CdS (hexagonal, calculated from elastic constants, elastic) by measurement -> Debye temperature 207 K
Ru (calorimetric) by measurement -> Debye temperature 555 K
Cd (mostly from very low temperature heat capacity, calorimetric) by measurement -> Debye temperature 209 K
Ti (from heat capacity near T = half theta, calorimetric) by measurement -> Debye temperature 355 K
Tl (from heat capacity near T = half theta, calorimetric) by measurement -> Debye temperature 90 K
Mn (fit at T near theta/2, calorimetric) by measurement -> Debye temperature 420 K
CsF (Fm-3m, NaCl structure, from Debye-Waller factors, diffraction, 298 K) by measurement -> Debye temperature 109 K
Re by measurement -> Debye temperature 429 K